- Sn (low-temperature value): Debye temperature (experimental) 200 K
- Cr (calorimetric): Debye temperature (experimental) 485 K
- Na (Im-3m, bcc, low-temperature value, electronic part subtracted, calorimetric): Debye temperature (experimental) 157 K
- Zn: Debye temperature (experimental) 230 K
- Gd (Debye fit near T/theta = 0.3, calorimetric): Debye temperature (experimental) 160 K
- Tl (non-cubic crystal, approximate average value, calorimetric): Debye temperature (experimental) 93 K
- CoSi2: Debye temperature (experimental) 510 K
- Be (from specific heat at T near half the Debye temperature, calorimetric): Debye temperature (experimental) 940 K
- Ge (cubic): Debye temperature (experimental) 375 K
- Ag (from room-temperature elastic data, elastic): Debye temperature (experimental) 214 K
- Ge (limit at 0 K, elastic): Debye temperature (experimental) 374.3 K
- ZrN (Fm-3m, B1, computed per mole of metal atoms, not per mole of all atoms, calorimetric): Debye temperature (experimental) 515 K
- Fe5Si3 (calorimetric): Debye temperature (experimental) 423 K
- NaCl (from low-temperature specific heat, calorimetric): Debye temperature (experimental) 308 K
- C (Fd-3m, diamond, Debye-function fit to heat capacity data, calorimetric): Debye temperature (experimental) 1860 K
- Mg (calorimetric, 0 K): Debye temperature (experimental) 396 K
- AgBr (effective value at T near half the Debye temperature, calorimetric): Debye temperature (experimental) 140 K
- Sr(NO3)2 (from elastic constants, counted per formula unit not per atom, elastic): Debye temperature (experimental) 142 K
- B (amorphous, calorimetric): Debye temperature (experimental) 1102 K
- Lu (low-temperature limit, calorimetric): Debye temperature (experimental) 183 K
- Na (from low-temperature T^3 heat capacity, calorimetric): Debye temperature (experimental) 158 K
- NH4Br (solid, elastic): Debye temperature (experimental) 177 K
- Ni3Al (from elastic moduli, Leibfried method, elastic): Debye temperature (experimental) 438 K
- Hf (Debye fit near T = 0.3 theta, calorimetric): Debye temperature (experimental) 195 K
- La: Debye temperature (experimental) 131 K
- Sc (P63/mmc, hcp, diffraction, 298 K): Debye temperature (experimental) 330 K
- Al (fit to low-temperature specific heat, calorimetric): Debye temperature (experimental) 428 K
- B (from heat capacity at T near half the Debye temperature, calorimetric): Debye temperature (experimental) 1220 K
- As (rhombohedral, calorimetric): Debye temperature (experimental) 290 K
- Y (hexagonal): Debye temperature (experimental) 214 K
- MnO (derived from measured elastic moduli at T, elastic, 300 K): Debye temperature (experimental) 534 K
- USn3 (Pm-3m, Cu3Au type, calorimetric): Debye temperature (experimental) 196 K